formula, source, density [g/cm³]
ReF7, measured, 4.32
"Li2B12H12 (Pa-3, powder, cubic, X-ray density)", measured, 1.178
"SmN (theoretical density, cubic)", measured, 8.5
"SiC (P63mc, 2H wurtzite, X-ray density)", measured, 3.2
"BaAl2Si2O8 (celsian, given as specific gravity)", measured, 3.37
"Ba5Ga2Ge3Te12 (monoclinic, X-ray density)", measured, 5.607
Fe3P, measured, 7.11
"SiO2 (amorphous, fused silica)", measured, 2.205
"FeAl2(PO4)2(OH)3(H2O)7 (sigloite, calculated from X-ray cell)", measured, 2.36
"Mn (I-43m, α, cubic (A12), 298 K)", measured, 7.473
Pt0.848Ir0.152, measured, 21.5
MoS2 (molybdenite), measured, 5.05